Reported measurements

formula, source, unit cell
"Pb3SO6 (β, monoclinic)", measured, a = 7.168 Å
Au3Hg (hP2), measured, a = 2.92 Å
Tb2(SO4)3(H2O)8 (monoclinic), measured, "a = 13.502 Å, b = 6.751 Å, c = 18.279 Å"
"CoO (NaCl type, defect or distorted structure)", measured, a = 4.267 Å
NdO (fcc monoxide), measured, a = 4.994 Å
Pb5Bi12Se23 (monoclinic), measured, b = 4.2 Å
TaNi3 (D0a), measured, "a = 5.122 Å, b = 4.235 Å, c = 4.522 Å"
Co(NH3)6Br2 (J1_1 (K2PtCl6 type)), measured, a = 10.39 Å
Co2P (C23), measured, "a = 6.66 Å, c = 3.53 Å"
ZrHo2S5 (orthorhombic), measured, "a = 11.478 Å, b = 7.211 Å, c = 7.715 Å"
"WO3 (monoclinic, 298 K)", measured, "a = 7.285 Å, b = 7.517 Å, c = 3.835 Å"
"Gd3Ga5O12 (Ia-3d, garnet)", measured, a = 12.383 Å